Measured properties

Ca2B6O11(H2O)5 (colemanite, natural mineral, specific gravity) was studied experimentally, and its density equals 2.4 g/cm³. As measured, Bi (R-3m, arsenic structure, 299 K) is found to have a density of 9.8071 g/cm³. As measured, KAlSiO4 (hexagonal) is found to have a density of 2.6 g/cm³. Ge2Sb2Te5 (amorphous, film, as-deposited) was studied experimentally, and its density equals 5.86 g/cm³.